Laboratory data

compound & method & bulk modulus [GPa] \\
\hline
Mg0.95Si0.95Al0.1O3 (perovskite, 5 mol% Al2O3, second-order Birch-Murnaghan fit, K'=4, 298 K) & experiment & 257 \\